Reported measurements

composition	melting point (experimental) [K]
Ca2SiO4	2400
Mg (commercially pure)	924